PbFe6(SO4)4(OH)12 (R-3m, plumbojarosite, natural mineral, about 1% impurities) | lab-measured | density 3.665 g/cm³
CuAlSnS4 (α, cubic) | lab-measured | density 4.08 g/cm³
Sr0.94Al1.2Eu0.06Si2.8O1.2N4.8 (orthorhombic, calculated from X-ray cell) | lab-measured | density 3.65 g/cm³
Pb2(CO3)Cl2 | lab-measured | density 6.1 g/cm³
KV2AlSi3O10(OH)2 (roscoelite, mineral, specific gravity) | lab-measured | density 2.97 g/cm³
Al4Si4O10(OH)8 (P1, kaolinite) | lab-measured | density 2.6 g/cm³
Yb2O3 (cubic) | lab-measured | density 9.17 g/cm³
Zn3P2 (300 K) | lab-measured | density 4.485 g/cm³
MgB6O10(H2O)5 (Pbca, orthorhombic, aksaite, directly measured) | lab-measured | density 1.99 g/cm³
Al2(SeO4)3 (R-3, powder, rhombohedral, X-ray density) | lab-measured | density 3.62 g/cm³
Rb2ReF8 | lab-measured | density 4.5 g/cm³
AgYb (Pnma, low-temperature form, FeB type, X-ray density) | lab-measured | density 8.75 g/cm³